Reported measurements

## Fe (Im-3m, α (bcc), dilute, for H, 288 to 1173 K)
Experimental results
diffusion prefactor D0: 0.000885 cm²/s

## Fe (Im-3m, bcc (α), measured above 200 °C, for H)
Experimental results
diffusion prefactor D0: 0.0014 cm²/s

## CdTe (for Cu, 370 to 573 K)
Experimental results
diffusion prefactor D0: 0.00037 cm²/s

## Fe0.8Ni0.2 (γ, chemical interdiffusion, for Ni, 1273 to 1563 K)
Experimental results
diffusion prefactor D0: 8.9 cm²/s

## Fe0.912Cr0.088 (polycrystal, for Fe, 1223 to 1473 K)
Experimental results
diffusion prefactor D0: 0.069 cm²/s

## Si (amorphous, film, undoped a-Si:H, 10 at.% H, deuterium tracer, for H)
Experimental results
diffusion prefactor D0: 0.0117 cm²/s

## Pd (Fm-3m, fcc, dilute H limit, up to 1220 K, for H)
Experimental results
diffusion prefactor D0: 0.0029 cm²/s

## Ca5(PO4)3OH (ceramic, hydroxyapatite, water vapour pressure below 4.0 kPa, for Ca, 1273 to 1673 K)
Experimental results
diffusion prefactor D0: 41 cm²/s

## Fe (γ (fcc), for Fe)
Experimental results
diffusion prefactor D0: 0.49 cm²/s

## CdTe (n-type, below 480 C, near minimum total pressure, for O)
Experimental results
diffusion prefactor D0: 5e-09 cm²/s

## NiCr2O4 (for Cr, 1273 to 1673 K)
Experimental results
diffusion prefactor D0: 2 cm²/s

## Dy2O3 (for O, 1363 to 1503 K)
Experimental results
diffusion prefactor D0: 1.63e-05 cm²/s

## Pb0.255Tl0.745 (polycrystal, for Tl, 479 to 596 K)
Experimental results
diffusion prefactor D0: 0.194 cm²/s

## PbTe (for Pb, 523 to 773 K)
Experimental results
diffusion prefactor D0: 2.9e-05 cm²/s

## Ag0.953In0.047 (for In, 773 to 1173 K)
Experimental results
diffusion prefactor D0: 0.45 cm²/s

## Al2O3 (high temperature, for O)
Experimental results
diffusion prefactor D0: 1900 cm²/s